Experimental results

In the laboratory, Mg2Si shows a hardness of 4.5 GPa.

According to lab measurements, TiB2 (ceramic, hot pressed, 98% dense, 873 K) has a hardness of 11.5 GPa.

According to lab measurements, Ti5Si3 has a hardness of 9.8 GPa.

In the laboratory, B (298 K) shows a hardness of 25 GPa.

According to lab measurements, C (amorphous, film, tetrahedral amorphous carbon (amorphous diamond), pulsed laser deposited) has a hardness of 88 GPa.

According to lab measurements, TiB2 (ceramic, hot hardness series, 573 K) has a hardness of 18 GPa.

According to lab measurements, ScN (Fm-3m, rock-salt) has a hardness of 21 GPa.

According to lab measurements, TiB2 (ceramic, hot hardness series, 296 K) has a hardness of 28 GPa.